- InAs (zinc blende): band gap (experimental) 0.36 eV
- Li4SnS4 (orthorhombic): band gap (experimental) 3.54 eV
- Li2CdGeSe4 (orthorhombic): band gap (experimental) 2.5 eV
- CoSb3 (from Shubnikov-de Haas data, p-type, Shubnikov-de Haas): band gap (experimental) 0.04 eV
- Cs2ZnSn3S8 (α, monoclinic): band gap (experimental) 2.93 eV
- CdSe (cubic, 0 K value, 0 K): band gap (experimental) 1.77 eV
- SnO2 (highly F-doped, approximate value): band gap (experimental) 3.6 eV
- AlN (P63mc, wurtzite, direct): band gap (experimental) 6.25 eV
- In0.16Ga0.84As (direct, Varshni fit extrapolated to 0 K, photoreflectance, 0 K): band gap (experimental) 1.28 eV
- C (diamond, indirect, 300 K): band gap (experimental) 5.33 eV
- GaN (zincblende, direct): band gap (experimental) 3.27 eV
- GaAs (n-type, net donors 1e16 cm-3): band gap (experimental) 1.43 eV
- BaGeOS2 (orthorhombic): band gap (experimental) 4.1 eV
- GaAs (low temperature, high purity, approximate position of band-to-band emission, photoluminescence): band gap (experimental) 1.52 eV
- MnO (Fm-3m, rocksalt): band gap (experimental) 3.2 eV
- Cs2Hg6S7: band gap (experimental) 1.65 eV